formula, source, birefringence
LiNbO3 (at 2600 nm), experimental, 0.0734